Laboratory data

VO (298 K) by measurement -> formation enthalpy -410 kJ/mol